{"formula": "Mn3Pt (collinear AFM to paramagnetic)", "source": "experimental", "Néel temperature [K]": 475}